Values from experiment

In the laboratory, BN (P63/mmc, hexagonal, pyrolytic) shows an elastic constant C11 of 750 GPa. In the laboratory, NH4H2PO4 (tetragonal (-42m)) shows an elastic constant C11 of 68 GPa. In the laboratory, Fe (Im-3m, bcc, paramagnetic, above Curie point, 1173 K) shows an elastic constant C11 of 149 GPa. According to lab measurements, LiIO3 (α, constant electric field) has an elastic constant C11 of 82 GPa. In the laboratory, Al2O3 (300 K) shows an elastic constant C11 of 497 GPa. According to lab measurements, Pd has an elastic constant C11 of 234 GPa. In the laboratory, H2O (ice, 200 K) shows an elastic constant C11 of 14 GPa. In the laboratory, InP (298 K) shows an elastic constant C11 of 101 GPa. According to lab measurements, Au (cubic, adiabatic, 298 K) has an elastic constant C11 of 191 GPa. In the laboratory, FeS2 (Pa-3, pyrite, 298 K) shows an elastic constant C11 of 379 GPa. According to lab measurements, Zn (P63/mmc, hcp, 670 K) has an elastic constant C11 of 134 GPa. In the laboratory, CaMg(CO3)2 (dolomite, 298 K) shows an elastic constant C11 of 205 GPa.